Reported measurements

According to lab measurements, Mn0.91Ni1.09 has a Néel temperature of 1033 K.
In the laboratory, Eu shows a Néel temperature of 95 K.
According to lab measurements, FeF2 (P42/mnm, rutile, crystalline) has a Néel temperature of 78 K.
According to lab measurements, HoFeO3 (perovskite) has a Néel temperature of 643 K.
In the laboratory, Sr2CrO4 (I4/mmm, powder, K2NiF4 type) shows a Néel temperature of 117 K.
According to lab measurements, Pb2Sr2GdCu3O8 (Gd sublattice ordering) has a Néel temperature of 2.3 K.
In the laboratory, Sr2IrO4 (I41/acd, layered perovskite, approximate, canted antiferromagnet) shows a Néel temperature of 240 K.
According to lab measurements, UO2 (Fm-3m, fluorite, approximate, first-order transition) has a Néel temperature of 30 K.